According to lab measurements, Ba3CoNb2O9 (ceramic, at microwave frequency) has a static permittivity of 32. According to lab measurements, KH2PO4 (low frequency, in the basal plane) has a static permittivity of 42. According to lab measurements, Dy(Ti0.5W0.5)O4 (ceramic, at 6.6 GHz) has a static permittivity of 19.85. In the laboratory, GaAs (labelled high frequency) shows a static permittivity of 13.1. According to lab measurements, Ba0.5La0.5Mg0.25Ti0.75O3 (ceramic, microwave frequency) has a static permittivity of 60.9. According to lab measurements, Si3N4 (at 1 MHz, 298 K) has a static permittivity of 8. According to lab measurements, Ag3AsS3 (R3c, proustite, constant strain (clamped), along c) has a static permittivity of 20.2. In the laboratory, (K0.4425Na0.52Li0.0375)(Nb0.8825Sb0.07Ta0.0475)O3 (ceramic, poled, peak value at optimised sintering and poling) shows a static permittivity of 1825. According to lab measurements, BeO (hexagonal, constant stress, along c, 298 K) has a static permittivity of 7.66. In the laboratory, BN (hexagonal, along a, 298 K) shows a static permittivity of 6.8. According to lab measurements, ZnTe (clamped and unclamped, component 11, 298 K) has a static permittivity of 10.1. According to lab measurements, CuCl (F-43m, zincblende, 298 K) has a static permittivity of 9. According to lab measurements, AlN (clamped (constant strain), 33 component, along c) has a static permittivity of 10. According to lab measurements, ZnS (F-43m, sphalerite) has a static permittivity of 8.54. In the laboratory, Pb0.875Sr0.125Zr0.54Ti0.46O3 (ceramic) shows a static permittivity of 1325. According to lab measurements, CsCl (Pm-3m, CsCl structure, 300 K) has a static permittivity of 6.98. According to lab measurements, InAs has a static permittivity of 14.74. According to lab measurements, Ba6Ti2Nb8O30 (along c) has a static permittivity of 209. According to lab measurements, Sm2O3 (at 0.5 to 1.5 MHz, 293 K) has a static permittivity of 18.4. In the laboratory, Li3BO3 (ceramic, microwave frequency) shows a static permittivity of 5. According to lab measurements, H2O (P63/mmc, ice Ih, 253 K) has a static permittivity of 97.5. In the laboratory, BaAl1.2Fe10.8O19 (ceramic, M-type hexaferrite, at 1 GHz, about 96% dense, sintered with 3 wt% Bi2O3) shows a static permittivity of 6.556. In the laboratory, CdSe (P63mc, wurtzite, constant stress, in the basal plane) shows a static permittivity of 9.7. According to lab measurements, SiO2 (amorphous, fused quartz, at 1 MHz, 293 K) has a static permittivity of 3.75. In the laboratory, FeO(OH) (goethite, natural mineral) shows a static permittivity of 11.7. According to lab measurements, BaF2 has a static permittivity of 6.94. In the laboratory, Ca0.2Li0.25Nd0.35Dy0.1TiO3 (ceramic, microwave frequency) shows a static permittivity of 89.4. According to lab measurements, Pb(Mg0.1Nb0.2Ti0.7)O3 (film, randomly oriented sputtered film, at 1 kHz, 298 K) has a static permittivity of 1000. According to lab measurements, Cu3Nb2O8 (ceramic, microwave frequency, 95.0% dense) has a static permittivity of 15.1. According to lab measurements, BaTiO3 (film, 580 nm thick sol-gel film, Au/Pt electrodes) has a static permittivity of 1000. According to lab measurements, H2O (ice, annealed, in the basal plane, 195.05 K) has a static permittivity of 125.9. According to lab measurements, YSmBaCuO5 (ceramic, microwave frequency) has a static permittivity of 12.6.